According to lab measurements, CdSe (P63mc, wurtzite, for Cd-Se) has a bond length of 2.6 Å.